Values from experiment

## Ca3Fe2(SiO4)3 (at 589 nm, garnet, demantoid gem variety, typical value)
Experimental results
refractive index: 1.9

## Zn(BrO3)2(H2O)6 (at 589 nm, cubic)
Experimental results
refractive index: 1.5